Experimental results

As measured, MgAl5.2O8.8 (Fd-3m, spinel, 298 K) is found to have a volume thermal expansion coefficient of 22.5 10⁻⁶/K.
Ta (293 K) was studied experimentally, and its volume thermal expansion coefficient equals 19.2 10⁻⁶/K.
As measured, NaCl (300 K) is found to have a volume thermal expansion coefficient of 119.5 10⁻⁶/K.
LiCl (195 to 273 K) was studied experimentally, and its volume thermal expansion coefficient equals 122 10⁻⁶/K.
Sn (I41/amd, β (white tin, tetragonal), 423 K) was studied experimentally, and its volume thermal expansion coefficient equals 80.2 10⁻⁶/K.
As measured, Er2W2.5Mo0.5O12 (orthorhombic, 473 to 1073 K) is found to have a volume thermal expansion coefficient of -16.2 10⁻⁶/K.
As measured, Mg2SiO4 (forsterite, 673 K) is found to have a volume thermal expansion coefficient of 38 10⁻⁶/K.
As measured, Ca3Al2(SiO4)3 (garnet, 293 K) is found to have a volume thermal expansion coefficient of 18 10⁻⁶/K.
Y (P63/mmc, hcp, 273 K) was studied experimentally, and its volume thermal expansion coefficient equals 28.3 10⁻⁶/K.
As measured, Ni (273 to 1073 K) is found to have a volume thermal expansion coefficient of 52.2 10⁻⁶/K.
K2CO3 (solidified melt, 90 to 195 K) was studied experimentally, and its volume thermal expansion coefficient equals 90 10⁻⁶/K.
KCl (900 K) was studied experimentally, and its volume thermal expansion coefficient equals 166 10⁻⁶/K.
As measured, Ca0.8Mg1.2Si2O6 (C2/c, clinopyroxene, mean from room temperature) is found to have a volume thermal expansion coefficient of 30.2 10⁻⁶/K.
LiF (195 to 273 K) was studied experimentally, and its volume thermal expansion coefficient equals 92 10⁻⁶/K.
As measured, MgO (1500 K) is found to have a volume thermal expansion coefficient of 52 10⁻⁶/K.
Sm (R-3m, α (Sm-type rhombohedral), 297 K) was studied experimentally, and its volume thermal expansion coefficient equals 38.1 10⁻⁶/K.
As measured, FeAl2O4 (Fd-3m, hercynite, mean up to 1150 C) is found to have a volume thermal expansion coefficient of 28 10⁻⁶/K.
CaAl2O4 (300 K) was studied experimentally, and its volume thermal expansion coefficient equals 10.5 10⁻⁶/K.
C (Fd-3m, diamond, 293 K) was studied experimentally, and its volume thermal expansion coefficient equals 2.91 10⁻⁶/K.
As measured, Fe2SiO4 (Fd-3m, ahrensite, anhydrous, 298 K) is found to have a volume thermal expansion coefficient of 26.2 10⁻⁶/K.
As measured, SnCl4 (78 to 194 K) is found to have a volume thermal expansion coefficient of 240 10⁻⁶/K.
LiFePO4 (powder, 300 to 773 K) was studied experimentally, and its volume thermal expansion coefficient equals 46 10⁻⁶/K.
As measured, C (Fd-3m, diamond) is found to have a volume thermal expansion coefficient of 2.7 10⁻⁶/K.
Mn3Al2(SiO4)3 (garnet, 293 K) was studied experimentally, and its volume thermal expansion coefficient equals 15 10⁻⁶/K.
As measured, RbI (mean over range, 89 to 194 K) is found to have a volume thermal expansion coefficient of 112 10⁻⁶/K.
As measured, Mg (298 K) is found to have a volume thermal expansion coefficient of 78 10⁻⁶/K.
As measured, Ca3MgSi2O8 (merwinite, 298 K) is found to have a volume thermal expansion coefficient of 29 10⁻⁶/K.
Ti2O3 (R-3c, corundum, 296 to 868 K) was studied experimentally, and its volume thermal expansion coefficient equals 22.4 10⁻⁶/K.
As measured, Pb (160 K) is found to have a volume thermal expansion coefficient of 80.2 10⁻⁶/K.
KAlSi3O8 (orthoclase, 293 to 1273 K) was studied experimentally, and its volume thermal expansion coefficient equals 9.7 10⁻⁶/K.
As measured, Ca3Al2Si3O12 (grossular) is found to have a volume thermal expansion coefficient of 23.9 10⁻⁶/K.
As measured, NaBr (Fm-3m, B1, 194 to 273 K) is found to have a volume thermal expansion coefficient of 119 10⁻⁶/K.